K₂Sn₂S₅ is known to have a forbidden gap of 2.36 eV.

With a forbidden gap of approximately 1.05 eV, PbSnS₃ is a semiconductor.